ZrRhSi is metallic, so its band gap is 0 eV. Ca3Ge13Rh4 has a band gap of 0 eV. It is a metal.